- Pt (monovacancy): vacancy migration energy (measured) 1.45 eV
- AgCl (Fm-3m, rocksalt, Debye-Hückel defect interactions included, for Ag): vacancy migration energy (measured) 0.27 eV
- Si (doubly negative vacancy, V--): vacancy migration energy (measured) 0.18 eV
- C (diamond, neutral vacancy): vacancy migration energy (measured) 2.3 eV
- Au (stage III recovery, ascribed to single vacancies): vacancy migration energy (measured) 0.86 eV
- Cd (P63/mmc, hcp): vacancy migration energy (measured) 0.38 eV
- NaCl (activation enthalpy for cation hopping into vacancies, for Na): vacancy migration energy (measured) 0.68 eV
- NaF (Fm-3m, rock salt, for Na): vacancy migration energy (measured) 0.9 eV
- Ag (Fm-3m, fcc): vacancy migration energy (measured) 0.66 eV
- Al (fcc, monovacancy, from analysis of self-diffusion data): vacancy migration energy (measured) 0.72 eV
- Cu (approximate, from loop growth rate under irradiation in thick foils): vacancy migration energy (measured) 0.7 eV
- Au (single vacancy, for Au, 423 K): vacancy migration energy (measured) 0.94 eV
- NaI (for I): vacancy migration energy (measured) 0.75 eV
- Zn (hcp): vacancy migration energy (measured) 0.4 eV
- Mo (Im-3m, bcc, diffusion activation energy minus positron vacancy formation energy): vacancy migration energy (measured) 1.5 eV
- Cd (hcp): vacancy migration energy (measured) 0.38 eV
- Pb (Fm-3m, fcc): vacancy migration energy (measured) 0.43 eV
- MgAl2O4 (for O): vacancy migration energy (measured) 2.7 eV
- Al (fcc): vacancy migration energy (measured) 0.62 eV
- Cd (hcp): vacancy migration energy (measured) 0.3 eV
- Si (doubly positive vacancy, low-resistivity p-type, zero bias): vacancy migration energy (measured) 0.32 eV
- Pt: vacancy migration energy (measured) 1.42 eV
- KCl (for Cl): vacancy migration energy (measured) 0.82 eV
- AgCl (for Ag): vacancy migration energy (measured) 0.28 eV